{"formula": "CoGa1.2Fe0.8O4 (Fd-3m, spinel, octahedral B site, mean value, zero applied field, low temperature, for Fe)", "source": "experimental", "hyperfine field [T]": 52}
{"formula": "Fe (metallic iron phase in fired ceramsite, for Fe, 298 K)", "source": "experimental", "hyperfine field [T]": 33}
{"formula": "Fe3O4 (Fd-3m, magnetite, inverse spinel, tetrahedral A site, Fe3+, for Fe, 298 K)", "source": "experimental", "hyperfine field [T]": 48.8}
{"formula": "Fe1.7Ti0.3O3 (ilmenite-hematite solid solution, first of two sextets, Fe3+, for Fe, 298 K)", "source": "experimental", "hyperfine field [T]": 50}